composition	shear modulus (experimental) [GPa]
Ca (Fm-3m, fcc)	7.35
Fe (α, torsion modulus, rod axis along given direction, along [100])	115.72
Al (polycrystal, Hill average of single-crystal elastic constants, 373.2 K)	24.7
Al65Cu20Fe15 (icosahedral quasicrystal, 298 K)	68.1
Pt (polycrystal, wire)	61.022
SiO2 (α-quartz, adiabatic, Hill average from single-crystal elastic constants, 298 K)	44.42
V	46.5
Fe (polycrystal)	84.7